Researchers measured PdAs2 (Pa-3, powder, pyrite) and found that its unit cell is a = 5.983 Å. Researchers measured Si (δ, hP4, metastable, decompressed from β-Si) and found that its unit cell is a = 3.8 Å, c = 6.28 Å. When La2CuO4 (orthorhombic, as-grown, oxygen content not fixed, 10 K) is measured, the unit cell is a = 5.362 Å. Researchers measured Ru7B3 (P63mc, Th7Fe3 type) and found that its unit cell is a = 7.469 Å, c = 4.713 Å. Researchers measured CoN (F-43m, zinc blende) and found that its unit cell is a = 4.28 Å. Researchers measured ZrSiTe (tetragonal) and found that its unit cell is c = 9.499 Å. Researchers measured Rb2ZnSn2S6 (monoclinic, along b, 183 K) and found that its unit cell is b = 13.456 Å. When Na2EuSiSe4 (trigonal) is measured, the unit cell is a = 24.398 Å, c = 7.147 Å. Researchers measured Li3P (hexagonal) and found that its unit cell is a = 4.273 Å, c = 7.594 Å. When PbO2 (P42/mnm, powder, β, rutile structure) is measured, the unit cell is a = 4.961 Å, c = 3.385 Å. Researchers measured Fe2GeS4 (orthorhombic, 298 K) and found that its unit cell is a = 12.467 Å, b = 7.213 Å, c = 5.902 Å. When U (γ, bcc, from linear fit to measured data, 1073 K) is measured, the unit cell is a = 3.534 Å. When PuCrO3 (GdFeO3 type) is measured, the unit cell is a = 5.46 Å, b = 5.51 Å, c = 7.76 Å. When ZnPd (P4/mmm, L1_0 (AuCu type), composition approximate) is measured, the unit cell is a = 4.09 Å, c = 3.34 Å. Researchers measured Fe2Ti (P63/mmc, MgZn2 type Laves phase) and found that its unit cell is a = 4.786 Å, c = 7.799 Å. Researchers measured Fe5Sn3 (P63/mmc, B8_2) and found that its unit cell is a = 4.217 Å, c = 5.245 Å. Researchers measured Tl2VF5(H2O) (Fm-3m, K2PtCl6 type) and found that its unit cell is a = 8.45 Å. Researchers measured U2Ni2Sn (P4/mbm, powder, Mo2FeB2 type) and found that its unit cell is a = 7.236 Å, c = 3.643 Å. Researchers measured Cu2SiS3 (monoclinic) and found that its unit cell is c = 6.275 Å. When Co (Fm-3m, β, fcc, 973 K) is measured, the unit cell is a = 3.565 Å. Researchers measured NiCrMnO4 (Fd-3m) and found that its unit cell is a = 8.27 Å. Researchers measured Cr7C3 (P63mc, Cr7C3 type, hexagonal) and found that its unit cell is a = 13.98 Å, c = 4.523 Å. Researchers measured Cu0.7Ge0.35Cr1.3Se3 (tetragonal, 65 mol% Cr2Se3) and found that its unit cell is a = 12.073 Å, c = 9.204 Å. When GaP (F-43m, sphalerite, 298 K) is measured, the unit cell is a = 5.45 Å. When AgSbS2 (LiFeO2 type) is measured, the unit cell is a = 5.647 Å. When Cu2S (low chalcocite, pseudo-orthorhombic cell of monoclinic structure) is measured, the unit cell is a = 11.92 Å, c = 13.44 Å. When TaCl5 (NbCl5 type, monoclinic) is measured, the unit cell is a = 18.3 Å, b = 17.96 Å, c = 5.888 Å. Researchers measured Tm2Ni2Ga (Mo2NiB2 type) and found that its unit cell is a = 5.287 Å, b = 8.212 Å, c = 4.126 Å. Researchers measured Ba19Cl4Ga6Si12O42S8 (orthorhombic) and found that its unit cell is a = 25.028 Å, b = 10.76 Å, c = 25.076 Å. When Fe0.902Sn0.098 (α solid solution) is measured, the unit cell is a = 2.931 Å. Researchers measured Mo6Co6C (Fd-3m, eta (filled Ti2Ni type)) and found that its unit cell is a = 10.897 Å. Researchers measured Al2O3 (R-3c, corundum, 593 K) and found that its unit cell is a = 4.767 Å, c = 13.008 Å.